Values from experiment

Pb(Mg0.33Ta0.67)O3 (perovskite) by measurement -> unit cell a = 4.02 Å
Tl2U4O11 (powder, tetragonal) by measurement -> unit cell a = 9.741 Å, c = 19.922 Å
V4O9 (tetragonal, 298 K) by measurement -> unit cell a = 8.215 Å, c = 10.32 Å
BPO4 (I-4, high-cristobalite type) by measurement -> unit cell c = 6.636 Å
Ba0.9La0.1MnO3 (powder, 2H hexagonal perovskite, nominal composition, minor Ba3Mn2O8 and MnO2 present, 298 K) by measurement -> unit cell a = 5.7 Å, c = 4.8 Å
Mn3Zn0.99N (Pm-3m, polycrystal, antiperovskite, paramagnetic cubic phase, 190 K) by measurement -> unit cell a = 3.893 Å
OsP2 (orthorhombic) by measurement -> unit cell a = 5.101 Å, b = 5.902 Å, c = 2.918 Å
Mn2SiO4 (tephroite, Pbnm setting) by measurement -> unit cell a = 4.862 Å, b = 10.62 Å, c = 6.221 Å
Co(NH3)5(H2O)Co(CN)6 (S6_1) by measurement -> unit cell a = 10.76 Å, c = 10.87 Å
CsAgGaF6 (CsAgFeF6 type) by measurement -> unit cell a = 7.318 Å, b = 7.469 Å, c = 10.456 Å
Lu1.30Y0.3Ni20.6B6.5 (Fm-3m, 298 K) by measurement -> unit cell a = 10.633 Å
Eu3Al2P4 (200 K) by measurement -> unit cell a = 13.03 Å, b = 10.097 Å, c = 6.586 Å